Er (P63/mmc, hcp (A3), along c, 297 K) | experimental | linear thermal expansion coefficient 20.9 10⁻⁶/K
Sn (tetragonal, along c, 293 K) | experimental | linear thermal expansion coefficient 30.5 10⁻⁶/K
Sn (in the basal plane, 273 K) | experimental | linear thermal expansion coefficient 15.8 10⁻⁶/K
TiO2 | experimental | linear thermal expansion coefficient 7 10⁻⁶/K
P2O5 (amorphous, glass) | experimental | linear thermal expansion coefficient 14 10⁻⁶/K
Fe2SiO4 (fayalite, Pbnm setting, along a, 293 to 1173 K) | experimental | linear thermal expansion coefficient 9.9 10⁻⁶/K
HfMgMo1.5W1.5O12 (mean linear, one third of volume) | experimental | linear thermal expansion coefficient -2.06 10⁻⁶/K
Al2O3 (R-3c, α, sapphire, in the basal plane, 323 K) | experimental | linear thermal expansion coefficient 5 10⁻⁶/K